compound & method & unit cell \\
\hline
Ca2.93Mn0.03Na0.03Mg0.07Al0.10Ti0.44Fe1.67Si2.74O12 (Ia-3d, garnet, natural Ti-garnet) & experiment & a = 12.105 Å \\
La0.67Ba0.33MnO3 (ceramic, orthorhombic perovskite) & experiment & a = 5.518 Å, b = 7.811 Å, c = 5.534 Å \\
Mg2B2O5 (suanite) & experiment & a = 12.31 Å, b = 3.12 Å, c = 9.205 Å \\
KNbO3 (P4mm, powder, tetragonal perovskite) & experiment & a = 3.996 Å, c = 4.063 Å \\
Na2BaMnTiB2Si6O20 (P6/m, tienshanite) & experiment & a = 16.772 Å, c = 10.434 Å \\
(NO)2IrF6 (powder, hexagonal) & experiment & a = 10.01 Å, c = 3.53 Å \\
Eu1.4Ba1.6Cu3O7.18 (tetragonal 1-2-3) & experiment & a = 3.873 Å, c = 11.619 Å \\
Mg2Al4Si5O18 (cordierite) & experiment & a = 17.083 Å, b = 9.738 Å, c = 9.335 Å \\
DyBr3(H2O)6 (monoclinic) & experiment & a = 9.969 Å, b = 6.733 Å, c = 8.102 Å \\
Y0.915Ni4.123B (P6/mmm, 298 K) & experiment & c = 6.92 Å \\
SrBi3Ti2NbO12 (I4/mmm) & experiment & a = 3.85 Å, c = 33.21 Å \\
P4S5 (β) & experiment & a = 6.389 Å, b = 10.966 Å, c = 6.613 Å \\
CuZn3 (hexagonal) & experiment & a = 2.756 Å, c = 4.299 Å \\
Rb0.56Fe2F6 (hexagonal tungsten bronze type) & experiment & a = 7.36 Å, c = 7.53 Å \\
Pb21Cu20Cl42(OH)40 (I4/mmm, cumengeite) & experiment & a = 15.065 Å, c = 24.436 Å \\
K2HgSnTe4 (tetragonal) & experiment & a = 8.58 Å, c = 7.358 Å \\
Au (Fm-3m, fcc, 298 K) & experiment & a = 4.07 Å \\
Tb3CrS6 (orthorhombic) & experiment & a = 13.25 Å, b = 16.44 Å, c = 3.86 Å \\
Tb2O2SO4 (powder, orthorhombic) & experiment & a = 4.162 Å \\
Ti4O7 (γ, triclinic cell, 298 K) & experiment & c = 12.456 Å \\
Ag3Pb26As35S80 (argentodufrénoysite, triclinic) & experiment & a = 7.877 Å, b = 8.418 Å, c = 49.439 Å \\
(Na2SO4)4(H2O2)2NaCl (P4/mnc, powder, deuterated, D:H 0.80:0.20) & experiment & a = 10.527 Å, c = 8.408 Å \\
Bi0.98Sm0.02Fe0.98Mn0.02O3 (film, Pnma, nominal composition, coexisting with R3c phase) & experiment & a = 5.62 Å, b = 15.98 Å, c = 11.26 Å \\
MnTe (NiAs type) & experiment & a = 4.132 Å, c = 6.712 Å \\